Laboratory data

Researchers measured ZnSiP2 (I-42d, chalcopyrite, pseudodirect, undoped, 300 K) and found that its band gap is 2.13 eV.

When Sm2O3 is measured, the band gap is 4.4 eV.

When PbSe (Fm-3m, NaCl type, direct, 300 K) is measured, the band gap is 0.28 eV.

When AgInZn7S9 (solid solution of AgInS2 and ZnS) is measured, the band gap is 2.3 eV.

When GaP (indirect, X valley, 300 K) is measured, the band gap is 2.27 eV.

Researchers measured GaN (P63mc, wurtzite, conduction minimum at Gamma) and found that its band gap is 3.4 eV.

When V2O5 (approximate value) is measured, the band gap is 2.49 eV.

When CuInSe2 (approximate) is measured, the band gap is 1.0 eV.

Researchers measured Rb4CuSb2Cl12 and found that its band gap is 0.9 eV.

When In0.06Ga0.94As (direct, strain relieved, E(0) from fit to temperature dependence, photoreflectance, 0 K) is measured, the band gap is 1.42 eV.

Researchers measured Pb0.994Mn0.006Te (film, liquid-helium temperature, from magneto-optical band parameters) and found that its band gap is 0.21 eV.

Researchers measured CuInSe2 (direct, approximate value) and found that its band gap is 1.0 eV.

Researchers measured Bi12SiO20 (I23, photocurrent excitation, 80 K) and found that its band gap is 3.4 eV.

Researchers measured BaO (Fm-3m, rocksalt) and found that its band gap is 4.0 eV.

Researchers measured MnSe (cubic) and found that its band gap is 2.3 eV.

Researchers measured TiO2 (film, rutile) and found that its band gap is 3.0 eV.

When FeSi2 (orthorhombic β, direct, 298 K) is measured, the band gap is 0.85 eV.

When GaAs0.71P0.29 (film, direct, n~1e17 cm-3, optical, 77 K) is measured, the band gap is 1.84 eV.

Researchers measured Ar (solid, from exciton series limit, vacuum ultraviolet reflectance, 20 K) and found that its band gap is 14.15 eV.

When Li2CuMo2O8 (powder, n-type) is measured, the band gap is 1.54 eV.

When SnTe (polycrystal, 8e+20 carriers per cm³, degenerate p-type, from fit to tunnel conductance, tunnelling spectroscopy, 4.2 K) is measured, the band gap is 0.3 eV.

When VO2 (semiconducting phase below 68 C, approximate) is measured, the band gap is 0.6 eV.

When Ag2S (approximate) is measured, the band gap is 1.0 eV.

Researchers measured GaN (direct, 298 K) and found that its band gap is 3.45 eV.